Reported measurements

formula, source, density [g/cm³]
"Cu2GeTe3 (tetragonal, X-ray density from measured cell)", measured, 6.13
Pd0.953Ru0.047 (from specific gravity), measured, 12